compound, source, formation enthalpy [kJ/mol]
Al(OH)3 (298 K), lab-measured, -1272.8
FeAl3 (298 K), lab-measured, -112.1
V6O13 (298 K), lab-measured, -4440.5
"Al2O3 (amorphous, 298 K)", lab-measured, -1632
CuBi3Se5 (298 K), lab-measured, -248.6
C60 (fcc fullerite), lab-measured, 2279
BN (298 K), lab-measured, -252
"Ca2Al2SiO7 (gehlenite, 298 K)", lab-measured, -3983.9
Li2SO4, lab-measured, -1436
PuBr3 (298 K), lab-measured, -792.6
"SmOCl (tetragonal, 298 K)", lab-measured, -1000.4
MnBr2, lab-measured, -385.8
"HgO (red, hexagonal, 298 K)", lab-measured, -89.5
"As2O3 (claudetite, 298 K)", lab-measured, -654.8
K3AsO4 (298 K), lab-measured, -1668.8
BaO, lab-measured, -556